[experimental] BaMnF4 (orthorhombic): unit cell = a = 4.22 Å
[experimental] Na11TiNb2(Si2O7)2(PO4)2O3(OH) (vuonnemite): unit cell = a = 5.5 Å, b = 7.16 Å, c = 14.45 Å